Researchers measured Mo (at 1030 nm, 298 K) and found that its extinction coefficient is 4.22.
When Sn (at 589.3 nm, bulk tin) is measured, the extinction coefficient is 5.3.